According to lab measurements, FeSiO3 (Pbca, orthoferrosilite, M1 site, for Fe, 298 K) has a quadrupole splitting of 2.49 mm/s.
In the laboratory, Fe3(PO4)O3 (Fe(III), for Fe, 295 K) shows a quadrupole splitting of 1.13 mm/s.
In the laboratory, FeS2 (Pa-3, pyrite, for Fe) shows a quadrupole splitting of 0.618 mm/s.
According to lab measurements, FeS2 (Pa-3, pyrite, for Fe, 298 K) has a quadrupole splitting of 0.62 mm/s.
In the laboratory, Fe2P (Fe_I site, paramagnetic state, for Fe, 300 K) shows a quadrupole splitting of 0.1 mm/s.
In the laboratory, NaSn(OH)3 (for Sn) shows a quadrupole splitting of 2.29 mm/s.
According to lab measurements, FeCO3 (powder, siderite, in mixture with green rust, for Fe, 77 K) has a quadrupole splitting of 2.22 mm/s.
In the laboratory, AuCN (for Au, 4.2 K) shows a quadrupole splitting of 8.16 mm/s.
In the laboratory, Li3.59Ti2.83Fe0.13O7 (Pnma, ramsdellite, octahedral Fe(II), 65% subspectrum; electrochemically lithiated, for Fe) shows a quadrupole splitting of 2.66 mm/s.
In the laboratory, FeZn10 (δ1p, for Fe) shows a quadrupole splitting of 0.38 mm/s.
According to lab measurements, EuBa2Fe0.03Cu2.97O7 (powder, doublet B, gamma ray perpendicular to aligned c axis, for Fe, 77 K) has a quadrupole splitting of 0.66 mm/s.
According to lab measurements, FeCO3 (siderite, for Fe) has a quadrupole splitting of 1.81 mm/s.